Experimental results

By experiment, one obtains for GdCuAl (P-62m, Fe2P type) a unit cell of a = 7.077 Å, c = 4.065 Å. Measurements on Hg0.75Re0.25Sr2Ca2Cu3O8 (Hg-1223, as prepared, orthorhombic, subcell parameter) yield a unit cell of c = 15.171 Å. Measurements on CrO3 yield a unit cell of a = 4.79 Å, b = 8.56 Å, c = 5.76 Å. By experiment, one obtains for V39Fe8Ti28.6Cr24.4 (Im-3m, bcc) a unit cell of a = 3.039 Å. Measurements on Pa2O5 (tetragonal) yield a unit cell of a = 5.429 Å, c = 5.503 Å. Measurements on SrGa2As2 (monoclinic, 200 K) yield a unit cell of a = 9.591 Å, b = 4.047 Å, c = 12.525 Å. Measurements on La2SrCu2O6.2 (Sr3Ti2O7 type, tetragonal, annealed in O2) yield a unit cell of a = 3.865 Å, c = 20.065 Å. By experiment, one obtains for Cs2AgF4 (I4/mmm, K2NiF4 type) a unit cell of a = 4.581 Å, c = 14.192 Å. By experiment, one obtains for KCaAl3Si5O16(H2O)6 (phillipsite) a unit cell of a = 10.02 Å, b = 14.28 Å, c = 8.64 Å. Measurements on PbSeO4 (monazite type) yield a unit cell of a = 7.154 Å, b = 7.407 Å, c = 6.954 Å. By experiment, one obtains for CsBi2Ti2NbO9.97 (powder, orthorhombic layered perovskite, 297 K) a unit cell of a = 30.765 Å, b = 5.45 Å, c = 5.499 Å. By experiment, one obtains for URuAl (P-62m, Fe2P type, along c) a unit cell of c = 4.029 Å. Measurements on Mg1.0667Fe1.9Nb0.0333O4 (Fd-3m, ceramic, spinel, slowly cooled from 1200 C) yield a unit cell of a = 8.377 Å. Measurements on CuPbTeO5(H2O) (andychristyite, triclinic) yield a unit cell of a = 5.322 Å, b = 7.098 Å, c = 7.511 Å. Measurements on Fe2SiO4 (fayalite) yield a unit cell of b = 4.81 Å. By experiment, one obtains for CaFeSiO4 (kirschsteinite, olivine type, synthetic) a unit cell of a = 4.875 Å, b = 11.159 Å, c = 6.441 Å. By experiment, one obtains for Gd4NiB13 (P4/mnc, 298 K) a unit cell of a = 7.257 Å, c = 7.578 Å. By experiment, one obtains for Sr3Y(PO4)3 (I-43d, powder, eulytite) a unit cell of a = 10.096 Å. By experiment, one obtains for Ca3Li0.3Nb1.8Ga2.9O12 (Ia-3d, garnet, fiber crystal, melt composition) a unit cell of a = 12.54 Å. Measurements on Bi2Sr2CaCu2O8 (ceramic, 2212, sintered in air, oxygen content not determined) yield a unit cell of a = 5.399 Å, b = 5.396 Å, c = 30.76 Å. Measurements on NaHf2(PO4)3 (hexagonal axes) yield a unit cell of a = 8.76 Å, c = 22.68 Å. By experiment, one obtains for La1.5Mg0.5Ni7 (polycrystal, 3R, coexists with 2H polytype) a unit cell of a = 5.044 Å, c = 36.517 Å. Measurements on W12.64Mo1.36O41 yield a unit cell of a = 23.939 Å, b = 3.966 Å, c = 16.729 Å. By experiment, one obtains for Mn2U (Fd-3m, C15 Cu2Mg type) a unit cell of a = 7.147 Å.